As measured, Be2BO3(OH) (at 589 nm, hambergite, greatest principal value) is found to have a refractive index of 1.629.

MgF2 (at 121.6 nm) was studied experimentally, and its refractive index equals 1.73.

Rb2Mn(SO4)2(H2O)6 (at 656 nm, greatest principal value) was studied experimentally, and its refractive index equals 1.4886.

As measured, CsI (at 4000 nm) is found to have a refractive index of 1.75.

ZnS (at 589.3 nm, uniaxial crystal, in the basal plane) was studied experimentally, and its refractive index equals 2.356.

AlAs was studied experimentally, and its refractive index equals 3.178.

Na2Si4O8(OH)2(H2O)4 (P21/c, at 589 nm, makatite, middle principal value) was studied experimentally, and its refractive index equals 1.48.

As measured, Ag3SbS3 (at 589 nm, pyrargyrite) is found to have a refractive index of 3.1.

Tl2Cu(SO4)2(H2O)6 (at 589 nm, greatest principal value) was studied experimentally, and its refractive index equals 1.619.

BaAl12O19 (at 589 nm, β-alumina, greatest principal value) was studied experimentally, and its refractive index equals 1.702.

As measured, TiO2 (I41/amd, at 589 nm, anatase, in the basal plane) is found to have a refractive index of 2.5618.

SiO2 (at 589 nm, cristobalite, middle principal value) was studied experimentally, and its refractive index equals 1.487.

As measured, SiC (at 2500 nm, α-II, in the basal plane) is found to have a refractive index of 2.556.

Ba0.25Sr0.75Nb2O6 (tetragonal (4mm), along c) was studied experimentally, and its refractive index equals 2.3.

GaAs (transparent region) was studied experimentally, and its refractive index equals 3.3.

As measured, LiSrAlF6 (P-31c, colquiriite, Cr3+-doped laser crystal) is found to have a refractive index of 1.4.

FeSiO3 (Pbca, at 589 nm, orthopyroxene (orthorhombic), smoothed trend with composition, greatest principal value) was studied experimentally, and its refractive index equals 1.788.

K2UO2(SO4)2(H2O)2 (Pnma, middle principal value) was studied experimentally, and its refractive index equals 1.529.

As measured, MgSiO3 (at 589 nm, enstatite, trace Fe, greatest principal value) is found to have a refractive index of 1.665.

As measured, Mn3Fe2(GeO4)3 (at 589 nm) is found to have a refractive index of 2.044.

As measured, RbH2AsO4 (at 300 nm, in the basal plane) is found to have a refractive index of 1.6183.

As measured, Ga0.47In0.53As (F-43m, at 1650 nm, zincblende) is found to have a refractive index of 3.56.

As measured, ZnTe (zincblende) is found to have a refractive index of 3.

As measured, Ba1.79Na0.89K0.06Ca0.03Fe0.18Al4.69Si11.25O32(H2O)12.8 (at 589 nm, harmotome, least principal value) is found to have a refractive index of 1.506.

CaWO4 (tetragonal, anisotropic) was studied experimentally, and its refractive index equals 1.92.

CdTe (F-43m, at 1300 nm, zincblende) was studied experimentally, and its refractive index equals 2.82.

NaBeSi3O7(OH) (at 589 nm, epididymite, least principal value) was studied experimentally, and its refractive index equals 1.544.

As measured, LiNbO3 (at 3e+06 nm, along c) is found to have a refractive index of 5.66.

As measured, (NH4)2MgH2(PO4)2(H2O)4 (at 589 nm, schertelite, middle principal value) is found to have a refractive index of 1.515.

Ca2SiO4 (at 589 nm, β, monoclinic, least principal value) was studied experimentally, and its refractive index equals 1.707.

K4MnCl6 (at 589 nm, chloromanganokalite, mean index, natural mineral) was studied experimentally, and its refractive index equals 1.59.

As measured, Na4P2O7(H2O)10 (at 589 nm, least principal value, 298 K) is found to have a refractive index of 1.45.